Experiment gives Cu3YS3 (P-3, trigonal) a unit cell of a = 3.9 Å, c = 6.35 Å. Experiment gives Cr2Al (I4/mmm, C11) a unit cell of a = 3 Å, c = 8.63 Å. Experiment gives CsPbCl3 (Pm-3m, cubic perovskite) a unit cell of a = 5.61 Å. Experiment gives In0.2Sn6Bi1.8Se9 (orthorhombic) a unit cell of a = 4.181 Å, b = 13.799 Å, c = 31.953 Å. Experiment gives Fe7Si8O22(OH)2 (grunerite) a unit cell of c = 5.34 Å. Experiments find that Ni0.78Fe0.22 (Fm-3m, polycrystal, fcc) has a unit cell of a = 3.552 Å. Experiments find that Li0.5FeV1.5O4 (spinel, slowly cooled) has a unit cell of a = 8.326 Å. Experiments find that LuPd (Pm-3m, CsCl type) has a unit cell of a = 3.415 Å. Experiments find that Li0.5Fe2.5O4 (Fd-3m, spinel, 298 K) has a unit cell of a = 8.33 Å. Experiments find that AlPO4 (orthorhombic (pseudotetragonal)) has a unit cell of c = 6.991 Å. Experiment gives MnIn0.4Cr1.6S4 (Fd-3m, spinel) a unit cell of a = 10.227 Å. Experiment gives Cu3AsS4 (enargite) a unit cell of a = 6.426 Å, b = 7.422 Å, c = 6.144 Å. Experiment gives MgSiO3 (clinoenstatite, 298 K) a unit cell of a = 9.62 Å, b = 8.83 Å, c = 5.19 Å. Experiment gives La2SrCu2O6 (tetragonal) a unit cell of c = 19.89 Å. Experiments find that Y2S3 (Sb2S3 type) has a unit cell of a = 10.602 Å, b = 3.858 Å, c = 10.436 Å. Experiments find that Cu6PbO8 (Fm-3m, murdochite) has a unit cell of a = 9.21 Å.